Researchers measured Pb0.965Tl0.035 (77 K) and found that its elastic constant C11 is 53.62 GPa.
When Mg3Al2Si3O12 (pyrope, garnet, 298 K) is measured, the elastic constant C11 is 295 GPa.
When Be (P63/mmc, hcp, 298 K) is measured, the elastic constant C11 is 292 GPa.
When Li (78 K) is measured, the elastic constant C11 is 14.81 GPa.
When YLiF4 (tetragonal, 298 K) is measured, the elastic constant C11 is 121 GPa.
When Ti0.27V0.73 (β) is measured, the elastic constant C11 is 192.27 GPa.
When LiNbO3 (trigonal, 298 K) is measured, the elastic constant C11 is 202 GPa.
When Nb (Im-3m, bcc, 300 K) is measured, the elastic constant C11 is 246.5 GPa.
When InAs (293 K) is measured, the elastic constant C11 is 83.29 GPa.
When Au (adiabatic, 0 K) is measured, the elastic constant C11 is 201.6 GPa.
When CoSO4(H2O)7 (monoclinic, 298 K) is measured, the elastic constant C11 is 33.5 GPa.
When Fe0.685Ni0.315 (austenite (fcc), Ni percent taken as atomic) is measured, the elastic constant C11 is 140.4 GPa.
When Cs (Im-3m, bcc, 78 K) is measured, the elastic constant C11 is 2.47 GPa.
Researchers measured Si3N4 (β) and found that its elastic constant C11 is 433 GPa.
When Fe (300 K) is measured, the elastic constant C11 is 234 GPa.
Researchers measured InAs and found that its elastic constant C11 is 86.5 GPa.
Researchers measured PbTe (150 K) and found that its elastic constant C11 is 119.52 GPa.
When Sn (I41/amd, β (white tin), tetragonal, adiabatic, 301 K) is measured, the elastic constant C11 is 72 GPa.
Researchers measured Pb0.939Tl0.061 (77 K) and found that its elastic constant C11 is 53.29 GPa.
When Mn2SiO4 (olivine, 298 K) is measured, the elastic constant C11 is 258.4 GPa.
Researchers measured AlAs (cubic, 298 K) and found that its elastic constant C11 is 120.5 GPa.
Researchers measured CsCl (293 K) and found that its elastic constant C11 is 36.4 GPa.
When Fe3O4 (magnetite, spinel, 298 K) is measured, the elastic constant C11 is 270 GPa.
Researchers measured CrMnFeCoNi (fcc, 300 K) and found that its elastic constant C11 is 196 GPa.